Measured properties

[measured] Cu (cubic, 298 K): elastic constant C12 = 121 GPa
[measured] Mg (P63/mmc, Mg type (hcp)): elastic constant C12 = 26 GPa
[measured] NaCl: elastic constant C12 = 13 GPa
[measured] Ho (P63/mmc, hcp): elastic constant C12 = 26 GPa
[measured] Li (Im-3m, bcc, adiabatic, 78 K): elastic constant C12 = 12 GPa
[measured] Fe (298 K): elastic constant C12 = 146 GPa
[measured] TeO2 (paratellurite): elastic constant C12 = 51 GPa
[measured] Ir (Fm-3m, fcc, 298 K): elastic constant C12 = 242 GPa
[measured] KH2PO4 (tetragonal, 298 K): elastic constant C12 = -5.5 GPa
[measured] CaMoO4 (powellite, 298 K): elastic constant C12 = 65 GPa
[measured] CaO (Fm-3m, rock-salt, 300 K): elastic constant C12 = 61 GPa
[measured] CaWO4: elastic constant C12 = 64 GPa
[measured] GaSb (F-43m, 3e+18 carriers per cm³, zincblende, n-type, Te-doped, 300 K): elastic constant C12 = 40 GPa
[measured] Mo (Im-3m, bcc, 1273 K): elastic constant C12 = 163 GPa
[measured] Ge (Fd-3m, diamond, 77 K): elastic constant C12 = 49 GPa
[measured] Fe (Im-3m, bcc): elastic constant C12 = 146 GPa
[measured] CdTe (cubic, 300 K): elastic constant C12 = 36 GPa
[measured] NaClO3 (cubic): elastic constant C12 = 16 GPa
[measured] Zn (hexagonal, 450 K): elastic constant C12 = 36 GPa
[measured] NaClO3: elastic constant C12 = 15 GPa
[measured] RbI (180 K): elastic constant C12 = 3.4 GPa
[measured] Ar (Fm-3m, fcc, 0 K): elastic constant C12 = 1.8 GPa
[measured] Ag (Fm-3m, fcc, 298 K): elastic constant C12 = 90 GPa
[measured] SiO2 (quartz): elastic constant C12 = 6.8 GPa